MgAl2O4 (Fd-3m, spinel) was studied experimentally, and its unit cell equals a = 8.102 Å.
As measured, ErIrGe2 (YIrGe2 type) is found to have a unit cell of a = 4.227 Å, b = 15.94 Å, c = 8.783 Å.
As measured, Ru11B8 (orthorhombic) is found to have a unit cell of a = 11.609 Å, b = 11.342 Å, c = 2.836 Å.
Cs2Cr2O7 was studied experimentally, and its unit cell equals a = 15.45 Å, b = 8.978 Å, c = 12.77 Å.
LiEuTiO4 (Ruddlesden-Popper type) was studied experimentally, and its unit cell equals a = 11.415 Å, b = 5.355 Å, c = 5.353 Å.
As measured, Tb3In5S12 (monoclinic, unique axis c) is found to have a unit cell of a = 10.998 Å, b = 21.259 Å, c = 3.897 Å.
Dy1.152Fe4B4 (298 K) was studied experimentally, and its unit cell equals a = 7 Å.
As measured, Al2O3 (sillimanite type, orthorhombic, possibly stabilised by Ni ions) is found to have a unit cell of a = 7.59 Å, b = 7.67 Å, c = 2.88 Å.
ZrO2 (cubic) was studied experimentally, and its unit cell equals a = 5.124 Å.
As measured, Sm2CuO4 (tetragonal) is found to have a unit cell of a = 3.91 Å, c = 11.93 Å.
Zr2Se3 (hexagonal, 298 K) was studied experimentally, and its unit cell equals a = 3.757 Å, c = 18.63 Å.
As measured, Tl0.267Rb0.267Fe2Se2 (I4/mmm, powder, I4/mmm 122 phase, minority phase in phase-separated crystals, along a, 300 K) is found to have a unit cell of a = 3.842 Å.
CoSb (P63/mmc, NiAs type) was studied experimentally, and its unit cell equals a = 3.874 Å, c = 5.198 Å.
As measured, KGdO2 (R-3m, powder, α-NaFeO2 type) is found to have a unit cell of a = 3.51 Å, c = 18.62 Å.
As measured, ThO2 (cubic) is found to have a unit cell of a = 5.601 Å.
As measured, Cr18Mo42Ni40 (P phase (oP56)) is found to have a unit cell of a = 16.98 Å, b = 4.752 Å, c = 9.07 Å.
As measured, K2ReH9 is found to have a unit cell of a = 9.61 Å, c = 5.51 Å.
As measured, NdCo4B (P6/mmm, CeCo4B type, 298 K) is found to have a unit cell of c = 6.879 Å.
As measured, Al13Co4 (orthorhombic) is found to have a unit cell of a = 8.2 Å, b = 12.3 Å, c = 14.5 Å.
GdOCl (P4/nmm, PbFCl type) was studied experimentally, and its unit cell equals a = 3.95 Å, c = 6.672 Å.
As2Se3 was studied experimentally, and its unit cell equals a = 12.053 Å, b = 9.89 Å, c = 4.277 Å.
As measured, NiTi (powder, low-temperature monoclinic, unique axis c, gamma = 96.8 deg) is found to have a unit cell of a = 2.885 Å, b = 4.622 Å, c = 4.12 Å.
Hg0.8W0.2Ba2CuO4.4 (powder, 1201) was studied experimentally, and its unit cell equals a = 3.871 Å, c = 9.416 Å.
H2 (hexagonal, para-hydrogen) was studied experimentally, and its unit cell equals a = 3.76 Å.
As measured, Sb2O3 (senarmontite, 299 K) is found to have a unit cell of a = 11.152 Å.
PtTe (rhombohedral, hexagonal axes) was studied experimentally, and its unit cell equals a = 3.963 Å, c = 19.98 Å.
As measured, MgH2 (P42/mnm, powder, rutile) is found to have a unit cell of a = 4.518 Å, c = 3.021 Å.
As measured, NaTmTiO4 (tetragonal) is found to have a unit cell of a = 3.78 Å, c = 12.05 Å.
As measured, Mn (I-43m, α, average of several determinations, 298 K) is found to have a unit cell of a = 8.913 Å.
Sm2O3 (I213, bixbyite) was studied experimentally, and its unit cell equals a = 10.93 Å.
ZrS2 (P-3m1, CdI2 type) was studied experimentally, and its unit cell equals a = 3.662 Å.
Ta6I15 (Im-3m) was studied experimentally, and its unit cell equals a = 11.02 Å.